formula, source, bond length [Å]
"Po (α, simple cubic, for Po-Po, 283 K)", lab-measured, 3.345
"Zr4Co4Ge7 (V-phase, Ge(3)-Ge(3) pair, for Ge-Ge)", lab-measured, 2.46
"FeTiO3 (R-3, ilmenite, mean of octahedron, for Ti-O)", lab-measured, 1.98
"Zn3(BO3)2 (C2/c, monoclinic, Zn(2)-O(2), for Zn-O)", lab-measured, 1.98
"NaSn2F5 (mean over 4-coordinate Sn(II), for Sn-F)", lab-measured, 2.23
CuCl (for Cu-Cl), lab-measured, 2.342
"CaBe2P2O8 (P21/c, hurlbutite, Be2-O8, for Be-O)", lab-measured, 1.61
"LiIO3 (three short bonds, for I-O)", lab-measured, 1.81
"AlN (P63mc, wurtzite, for Al-N, along c)", lab-measured, 1.917
"CaMgSi2O6 (C2/c, diopside, to O3 site, longer bond, for Ca-O)", lab-measured, 2.746
RbBr (for Rb-Br), lab-measured, 3.465
"Al2SiO5 (kyanite, tetrahedron mean, site Si2, for Si-O)", lab-measured, 1.636
"CaCN2 (R-3m, for Ca-N)", lab-measured, 2.49
"ICl (α, intramolecular, second of two inequivalent molecules, for I-Cl)", lab-measured, 2.37
"Cu(OH)IO3 (shortest of several I-O distances, for I-O)", lab-measured, 1.78
"MnF2 (rutile type, the four equal bonds of the octahedron, for Mn-F)", lab-measured, 2.131
"Y3Fe5O12 (Ia-3d, garnet, shorter of two Y-O distances, for Y-O)", lab-measured, 2.357
"PtBi (P63/mmc, NiAs type, for Pt-Bi)", lab-measured, 2.84
Cs (for Cs-Cs), lab-measured, 5.26
"S (Pnnm, S12 (orthorhombic), mean over molecule, for S-S, 300 K)", lab-measured, 2.052
"Bi0.67Cu3Ti4O12 (Im-3, powder, CaCu3Mn4O12 type, for Ti-O)", lab-measured, 1.96
"Au3LiNa2 (P63/mmc, ordered MgZn2 type, for Au-Li)", lab-measured, 2.701
"WOCl4 (shorter of two W-O distances in oxygen-bridged chains, for W-O)", lab-measured, 1.8
"N2 (P213, α, for N-N)", lab-measured, 1.098
"CaF2 (8-coordinate Ca, cube, for Ca-F)", lab-measured, 2.365
"CaMg(CO3)2 (R-3, dolomite, for Ca-O)", lab-measured, 2.378
"TiS (NiAs type, for Ti-S)", lab-measured, 2.49
"ZrSiO4 (I41/amd, zircon, for Zr-O)", lab-measured, 2.131
"Y0.8Pr0.2Ba2Cu3O7 (orthorhombic, Pr-O(2) bond, shared Y/Pr site, for Pr-O)", lab-measured, 2.4202
"La0.95Zn0.05FeO3 (orthorhombic perovskite, Fe-O1 bond, for Fe-O)", lab-measured, 1.9991
"ZnF2 (P42/mnm, rutile structure, four bonds to shared edges, for Zn-F)", lab-measured, 2.043
"Li4GeO4 (mean over LiO4 tetrahedron, first Li site, for Li-O)", lab-measured, 1.93